Values from experiment

As measured, FeAl (ordered bcc) is found to have a Young's modulus of 263 GPa.
Si3N4 (ceramic, sintered) was studied experimentally, and its Young's modulus equals 310 GPa.
W (bcc, 773 K) was studied experimentally, and its Young's modulus equals 380 GPa.
SiC (F-43m, β, zincblende, approximate) was studied experimentally, and its Young's modulus equals 390 GPa.
Al2O3 (ceramic, 99.1-99.6% purity, density 3.90-3.95 g/cm3) was studied experimentally, and its Young's modulus equals 380 GPa.
As measured, Fe78B10Si12 (amorphous) is found to have a Young's modulus of 117.68 GPa.
As measured, Tb (hcp) is found to have a Young's modulus of 57.5 GPa.
WS2 (5-10 layers, in the basal plane) was studied experimentally, and its Young's modulus equals 236 GPa.
As measured, Al2O3 (ceramic, corundum) is found to have a Young's modulus of 375 GPa.
Al2O3 (ceramic, α) was studied experimentally, and its Young's modulus equals 390 GPa.
B4C (discontinuous fibre, tensile, along fibre axis) was studied experimentally, and its Young's modulus equals 483 GPa.
TiAl (γ, 973 K) was studied experimentally, and its Young's modulus equals 135 GPa.
SiC (ceramic, sintered, 1673 K) was studied experimentally, and its Young's modulus equals 372 GPa.
As measured, Ti0.86Mo0.14 (bcc) is found to have a Young's modulus of 92 GPa.
As measured, C (Fd-3m, (111) face, diamond) is found to have a Young's modulus of 1164 GPa.
As measured, Al2O3 (polycrystal, α, sintered fibre, 99.9% Al2O3) is found to have a Young's modulus of 380 GPa.
As measured, SiC (ceramic, typical average value) is found to have a Young's modulus of 440 GPa.
As measured, La (P63/mmc, hcp) is found to have a Young's modulus of 34 GPa.
(ZrO2)0.98(Y2O3)0.02 (ceramic, hot pressed 1500 C 6 min, 99.2% dense, minor Al2O3) was studied experimentally, and its Young's modulus equals 210 GPa.
SiC (ceramic, hot pressed, grade SiC-SC-1RN) was studied experimentally, and its Young's modulus equals 431 GPa.
As measured, Tl (P63/mmc, hcp) is found to have a Young's modulus of 8.27 GPa.
As measured, LiCl (Fm-3m, polycrystal, NaCl structure, Voigt-Reuss-Hill average of single-crystal constants, 298 K) is found to have a Young's modulus of 47.97 GPa.
As measured, BaSO4 (barite, along c) is found to have a Young's modulus of 94 GPa.
Al (99.992% Al (AA 1199)) was studied experimentally, and its Young's modulus equals 69 GPa.
As measured, In2Se3 (α, derived from measured elastic tensor, along [100]) is found to have a Young's modulus of 105.48 GPa.
MgO (derived from single-crystal compliances, along [111], 298 K) was studied experimentally, and its Young's modulus equals 348.9 GPa.
As measured, AlN (ceramic) is found to have a Young's modulus of 379 GPa.
As measured, Al (film, 1.5 um thick, 296 K) is found to have a Young's modulus of 77.6 GPa.
ZrB2 (polycrystalline average from measured single-crystal constants, 298 K) was studied experimentally, and its Young's modulus equals 525 GPa.
As measured, Au (Fm-3m, fcc, 60% cold-worked) is found to have a Young's modulus of 79.29 GPa.
UO2 (ceramic) was studied experimentally, and its Young's modulus equals 230 GPa.
As measured, Al2O3 (polycrystal, FP continuous fiber) is found to have a Young's modulus of 380 GPa.